compound	unit cell (measured)
BaNi2Sc8O15 (metastable phase)	a = 12.01 Å, b = 10.74 Å, c = 9.75 Å